Experimental results

In the laboratory, Ce2O3 (hexagonal, theoretical density) shows a density of 6.87 g/cm³. According to lab measurements, CaF2 (Fm-3m, fluorite, given as specific gravity) has a density of 3.2 g/cm³. According to lab measurements, Eu2O3 has a density of 7.4 g/cm³. According to lab measurements, Dy2O3 (hexagonal) has a density of 8.012 g/cm³. According to lab measurements, PuP (fcc) has a density of 9.87 g/cm³. In the laboratory, Pd (cubic, 293 K) shows a density of 12.02 g/cm³. In the laboratory, Ag0.82La3GeS7 (hexagonal, calculated from X-ray cell) shows a density of 4.875 g/cm³. According to lab measurements, Ge (77 K) has a density of 5.33 g/cm³. According to lab measurements, Cu3AsS3.25 (tennantite) has a density of 4.62 g/cm³. According to lab measurements, EuMgF4 (Cmcm, powder, X-ray density) has a density of 5.21 g/cm³. In the laboratory, Na3AlTi3Si6O21(H2O)3 (vinogradovite, natural mineral, Chibina) shows a density of 2.878 g/cm³. In the laboratory, NpH3 (298 K) shows a density of 9.64 g/cm³. In the laboratory, Hg3S2F2 (cubic) shows a density of 8.64 g/cm³. According to lab measurements, Fe2O3 (polycrystal, 298 K) has a density of 5.254 g/cm³. In the laboratory, Na8Al6Si6O24(SO4)(H2O) (nosean, specific gravity of mineral) shows a density of 2.3 g/cm³. According to lab measurements, NiTeSe (kitkaite, hexagonal) has a density of 7.19 g/cm³. According to lab measurements, Zn3N2 (Ia-3, cubic, calculated from crystal structure) has a density of 6.4 g/cm³. In the laboratory, Na (210 K) shows a density of 1.01 g/cm³. In the laboratory, Na6Pb3(PS4)4 (β (cubic), from X-ray cell, 173 K) shows a density of 3.584 g/cm³. In the laboratory, PbF2 (orthorhombic, 298 K) shows a density of 8.44 g/cm³. In the laboratory, Cu2(OH)3Cl (Pnma, atacamite) shows a density of 3.756 g/cm³. According to lab measurements, Li2SiF6 has a density of 2.8 g/cm³. According to lab measurements, CsBr (Eu-doped phosphor) has a density of 4.45 g/cm³. In the laboratory, HgSb4S8 (livingstonite) shows a density of 4.81 g/cm³. According to lab measurements, Cr2(SO4)3(H2O)18 (298 K) has a density of 1.86 g/cm³. In the laboratory, TiO shows a density of 4.93 g/cm³. According to lab measurements, CdAs (orthorhombic) has a density of 6.63 g/cm³. According to lab measurements, Ca2B6O11(H2O)5 (colemanite, specific gravity of mineral) has a density of 2.4 g/cm³. In the laboratory, YBr3 (R-3, FeCl3 type) shows a density of 3.95 g/cm³. In the laboratory, KNO3 (saltpeter, 289 K) shows a density of 2.109 g/cm³. In the laboratory, (NH4)2SO4 (288 to 298 K) shows a density of 1.77 g/cm³. In the laboratory, Ca(Ni0.5W0.5)O3 (perovskite-type) shows a density of 6.024 g/cm³.